Reported measurements

In the laboratory, Rh0.196Ni0.804 (polycrystal, annealed at 1000 C, 70 wt% Ni) shows a Vickers hardness of 140 kgf/mm².
In the laboratory, Au (film, electroplated soft gold, 1 N load, metallographic section) shows a Vickers hardness of 85 kgf/mm².
According to lab measurements, NiTi (polycrystal, 55 wt% Ni, near-equiatomic, annealed bar) has a Vickers hardness of 190 kgf/mm².
In the laboratory, Zr0.92Tm0.08O1.96 (polycrystal, tetragonal, arc-melted, 50 g load, nominal composition) shows a Vickers hardness of 1800 kgf/mm².
According to lab measurements, Mo2B5 has a Vickers hardness of 2350 kgf/mm².
According to lab measurements, VC has a Vickers hardness of 2950 kgf/mm².
In the laboratory, C (diamond) shows a Vickers hardness of 9000 kgf/mm².
In the laboratory, Nb3B4 shows a Vickers hardness of 2290 kgf/mm².
In the laboratory, Ti (polycrystal, annealed) shows a Vickers hardness of 260 kgf/mm².
According to lab measurements, Mo0.961Hf0.039 (186 K) has a Vickers hardness of 345 kgf/mm².
In the laboratory, Al2O3 (ceramic, cutting tool material) shows a Vickers hardness of 1600 kgf/mm².
In the laboratory, Al2O3 (ceramic, test ball, load 0.05 kgf) shows a Vickers hardness of 2800 kgf/mm².
According to lab measurements, Fe has a Vickers hardness of 70 kgf/mm².
According to lab measurements, TiN (film, 50 g load, arc-evaporated coating on cemented carbide, 298 K) has a Vickers hardness of 2220 kgf/mm².
According to lab measurements, CaCO3 (calcite, microhardness) has a Vickers hardness of 180 kgf/mm².
In the laboratory, WSi2 (100 g load) shows a Vickers hardness of 1090 kgf/mm².
In the laboratory, Al6Si2O13 (mullite) shows a Vickers hardness of 1120 kgf/mm².
According to lab measurements, Pb (Fm-3m, fcc, 100 gf load, 10 s dwell, electropolished, 298 K) has a Vickers hardness of 8 kgf/mm².
In the laboratory, Mo2C (approximate, bulk or coating) shows a Vickers hardness of 1500 kgf/mm².
In the laboratory, Pr (polycrystal, approximate, evaluated value, 298 K) shows a Vickers hardness of 40 kgf/mm².
In the laboratory, Al (polycrystal, annealed bulk) shows a Vickers hardness of 15 kgf/mm².
According to lab measurements, Mo (bcc, 100 g load) has a Vickers hardness of 172 kgf/mm².
According to lab measurements, CaAl2O4 (monoclinic) has a Vickers hardness of 930 kgf/mm².
According to lab measurements, C (Fd-3m, diamond, microhardness) has a Vickers hardness of 10000 kgf/mm².